Al2Au (antifluorite, for Al-Au) by measurement -> bond length 2.59 Å
Ca(OH)2 (P-3m1, Cd(OH)2 type, for O-H, 293 K) by measurement -> bond length 0.936 Å
KCo(Au(CN)2)3 (P312, for C-N) by measurement -> bond length 1.15 Å
N2H6SO4 (P212121, S-O(2), uncorrected for riding motion, for S-O) by measurement -> bond length 1.483 Å